composition, source, formation enthalpy [kJ/mol]
AgTlTe2 (298 K), experimental, -62.1
TiO2 (298 K), experimental, -909
"Ca4Al2(SO4)(OH)12(H2O)10 (AFm, 298 K)", experimental, -9930.5
MgCr2O4 (298 K), experimental, -1782.7
CaCl2 (298 K), experimental, -796.63
Cu3AsSe4 (298 K), experimental, -157.2
"Ti5Si3 (P63/mcm, Mn5Si3 type, 298 K)", experimental, -580
Na4UO5 (298.15 K), experimental, -2457
"KAlSiO4 (kalsilite, 298 K)", experimental, -2111.8
"NiB (orthorhombic, 298 K)", experimental, -46.4
AuF3, experimental, -348.2
"Pt(NH3)2I2 (trans, 298 K)", experimental, -316.94
"AsS (realgar (α), 298 K)", experimental, -34.5
SrSe (298 K), experimental, -385.8
NbBr5 (298 K), experimental, -556.5
"B (amorphous, relative to crystalline boron, 298.15 K)", experimental, 3.8